[measured] Sr(ReO4)2: melting point = 884 °C
[measured] TiN (fcc): melting point = 2930 °C
[measured] Ga2PbSiSe6 (incongruent): melting point = 663 °C
[measured] WC: melting point = 2850 °C
[measured] Cr2O3 (approximate): melting point = 2400 °C
[measured] Mn3Al2(SiO4)3 (spessartite garnet): melting point = 1200 °C
[measured] Yb: melting point = 823 °C
[measured] H2SO4(H2O)4: melting point = -29 °C
[measured] Cu (polycrystal, annealed wire): melting point = 1080 °C
[measured] Cu2GeS3 (ZnS type): melting point = 948 °C
[measured] Pb3P2S8 (congruent): melting point = 655 °C
[measured] Cu2CdSiSe4 (incongruent): melting point = 912 °C
[measured] KF (Fm-3m, NaCl type): melting point = 851 °C
[measured] Se6S2: melting point = 122 °C
[measured] SCl2: melting point = -122 °C
[measured] In (freezing point): melting point = 157 °C
[measured] Cs2O2 (approximate): melting point = 590 °C
[measured] S15N2: melting point = 137 °C
[measured] RbFeCl3 (P63/mmc, CsNiCl3 type, approximate, within 10 C): melting point = 525 °C
[measured] P (red): melting point = 579 °C
[measured] B (R-3m, beta-rhombohedral, approximate): melting point = 2100 °C
[measured] UO2(NO3)2(H2O)6: melting point = 60 °C
[measured] Na2SO4(H2O)10 (monoclinic): melting point = 32 °C
[measured] B12As2 (rhombohedral): melting point = 2030 °C
[measured] YC2: melting point = 2300 °C
[measured] Ce2O3: melting point = 2190 °C
[measured] BaF2: melting point = 1370 °C
[measured] Ti4O7: melting point = 1750 °C
[measured] Br (solid): melting point = -7.3 °C
[measured] Re: melting point = 3180 °C
[measured] AlSb (F-43m, zincblende): melting point = 1060 °C
[measured] WF6: melting point = -0.5 °C